According to lab measurements, NpC (Fm-3m, in the ferromagnetic state, for Np) has an ordered moment of 1.4 μB.
In the laboratory, KCoF3 (for Co, 4.2 K) shows an ordered moment of 3.3 μB.
According to lab measurements, Ni3Mn (Pm-3m, Cu3Au type, ordered state, for Ni) has an ordered moment of 0.47 μB.
In the laboratory, Nd2Fe17N2.4 (6c site, for Fe, 295 K) shows an ordered moment of 1.9 μB.
In the laboratory, YCo3FeB (6i site, for Co, 300 K) shows an ordered moment of 0.6 μB.
In the laboratory, UPt3 (tiny ordered moment, growth stops at superconducting onset, for U) shows an ordered moment of 0.02 μB.
In the laboratory, CeIn3 (Pm-3m, Cu3Au type, low temperature, for Ce) shows an ordered moment of 0.4 μB.
In the laboratory, PrO2 (low temperature, approximate value, for Pr) shows an ordered moment of 0.6 μB.
According to lab measurements, YbCrO3 (Pnma, for Cr, 4.2 K) has an ordered moment of 2.8 μB.
According to lab measurements, MnPt (ordered, for Mn) has an ordered moment of 4.3 μB.
In the laboratory, Ba5Co5ClO13 (10H, outer octahedral Co3+ site of triplet, approximate, for Co) shows an ordered moment of 0.61 μB.
According to lab measurements, AlCr2 (for Cr) has an ordered moment of 0.9 μB.
In the laboratory, YbTiO3 (for Yb) shows an ordered moment of 1.7 μB.
According to lab measurements, PuP (for Pu) has an ordered moment of 0.71 μB.
In the laboratory, MnSe2 (Pa-3, pyrite, for Mn) shows an ordered moment of 5 μB.
In the laboratory, Mn3.5Co0.5N (Pm-3m, powder, antiperovskite, Mn(II), corner 1a site half occupied by Co, canted antiferromagnetic phase, for Mn, 130 K) shows an ordered moment of 4.4 μB.
In the laboratory, Tb0.803Pr0.197 (R-3m, Sm-type, amplitude of sinusoidal modulation, average over Tb and Pr atoms, for Tb/Pr, in the basal plane, 4.2 K) shows an ordered moment of 6.34 μB.
In the laboratory, Fe5Si3 (P63/mcm, Mn5Si3 type, other of two inequivalent Fe sites, for Fe) shows an ordered moment of 1.55 μB.
In the laboratory, HoSb (NaCl type, low temperature, for Ho) shows an ordered moment of 9.3 μB.
In the laboratory, Tb3Fe5O12 (garnet, site C'1, for Tb, 160 K) shows an ordered moment of 2.31 μB.
According to lab measurements, YCo5 (P6/mmm, CaCu5 type, 3g site, for Co) has an ordered moment of 1.72 μB.
According to lab measurements, HoAgSn (for Ho, along c, 4.2 K) has an ordered moment of 8.8 μB.
In the laboratory, ErRh4B4 (approximate; Mossbauer effect gives a larger value, for Er) shows an ordered moment of 5.6 μB.
In the laboratory, MnAlF5 (for Mn, 1.2 K) shows an ordered moment of 4.05 μB.